Laboratory data

[experimental] TbRhSn (Fe2P type): magnetic order = antiferromagnetic
[experimental] Pt2Mn2O (Pm-3m, Fe4N type): magnetic order = ferromagnetic
[experimental] Co3B (orthorhombic): magnetic order = ferromagnetic
[experimental] FeF3 (Fd-3m, pyrochlore, tetrahedral 109 degree spin structure): magnetic order = antiferromagnetic
[experimental] Eu4Sr4Ga16Ge30 (type-I clathrate): magnetic order = ferromagnetic
[experimental] LaSr2Mn2O7 (A-type, minor CE-type phase at intermediate temperatures): magnetic order = antiferromagnetic
[experimental] CuCl2(H2O)2 (1 K): magnetic order = antiferromagnetic
[experimental] ErBa2Cu3O6.9 (rare-earth sublattice, superconducting, oxygen content approximate): magnetic order = antiferromagnetic
[experimental] URhAl: magnetic order = ferromagnetic
[experimental] CdCr2Se4: magnetic order = ferromagnetic
[experimental] Tb0.37Y2.63Fe5O12 (Ia-3d, garnet): magnetic order = ferrimagnetic
[experimental] CsNiF3 (hexagonal, ferromagnetic planes coupled antiferromagnetically): magnetic order = antiferromagnetic
[experimental] Mn3N2 (face-centered tetragonal rock salt-type): magnetic order = antiferromagnetic
[experimental] CrAu4: magnetic order = antiferromagnetic
[experimental] MnTe (HEX): magnetic order = antiferromagnetic
[experimental] YbCrO3: magnetic order = antiferromagnetic
[experimental] MnPd (CuAu I type): magnetic order = antiferromagnetic
[experimental] Fe (Fm-3m, film, γ (fcc), 1.8 nm epitaxial film on Cu(001)): magnetic order = antiferromagnetic
[experimental] UP0.75Se0.25 (type IA, zero magnetic field): magnetic order = antiferromagnetic
[experimental] Fe75P15C10 (amorphous, metallic glass, Fe as balance in at.%): magnetic order = ferromagnetic
[experimental] Co2VGa: magnetic order = ferromagnetic
[experimental] BiCr0.4Ga0.6O3 (R3c, R3c perovskite, with weak ferromagnetism): magnetic order = antiferromagnetic
[experimental] NaMnCl3 (ferromagnetic layers stacked antiferromagnetically, zero field): magnetic order = antiferromagnetic
[experimental] ErMnAl (Fd-3m, MgCu2 type): magnetic order = antiferromagnetic
[experimental] CrF3 (distorted ReO3 type, G type, parasitic ferromagnetism): magnetic order = antiferromagnetic
[experimental] La2CuO4: magnetic order = antiferromagnetic
[experimental] La0.67Ca0.33MnO3 (x about 1/3): magnetic order = ferromagnetic
[experimental] Bi2NiMnO6 (C2, ceramic, monoclinic double perovskite): magnetic order = ferromagnetic
[experimental] VOSe2O5 (P4cc, 3-up-1-down spin structure): magnetic order = ferrimagnetic
[experimental] Fe3Co72P16B6Al3 (amorphous): magnetic order = ferromagnetic
[experimental] CeRh2Si2 (tetragonal): magnetic order = antiferromagnetic
[experimental] Y(Mn0.6Fe0.4)12 (I4/mmm): magnetic order = antiferromagnetic